Values from experiment

[measured] SiO2 (at 589 nm, β-quartz, middle principal value): refractive index = 1.533
[measured] Fe2O3 (at 589 nm, hematite): refractive index = 3.22
[measured] Al2O3 (ruby): refractive index = 1.77
[measured] BN (at 540-2400 GHz, in the basal plane): refractive index = 2.08
[measured] Ca(PO3)2 (amorphous, at 546.1 nm): refractive index = 1.5469
[measured] Ag2SO4 (at 589 nm, orthorhombic, least principal value): refractive index = 1.7583
[measured] KClO3 (P21/m, least principal value): refractive index = 1.409
[measured] ThO2 (amorphous, film, at 550 nm, substrate at 250 C): refractive index = 1.86
[measured] ZnS (polycrystal, at 5000 nm): refractive index = 2.25
[measured] GeTe (amorphous, film, zero-frequency limit, electronic part only, 298 K): refractive index = 3.76
[measured] Al2O3 (film, at 550 nm, substrate at 300 C): refractive index = 1.62
[measured] Ba0.7Sr0.3TiO3 (film, at 410 nm, sputtered at 650 C on Corning glass): refractive index = 2.59